Experimental results

compound, source, bulk modulus [GPa]
"CsCl (from single-crystal elastic constants, 286 K)", experimental, 18